{"formula": "Ba2FeMoO6 (I4/mmm, tetragonal double perovskite, equatorial O2, four bonds, for Fe-O, 290 K)", "source": "measured", "bond length [Å]": 2.1}
{"formula": "CdOHCl (CdOHCl type, Cd to OH group distance, for Cd-O)", "source": "measured", "bond length [Å]": 2.3}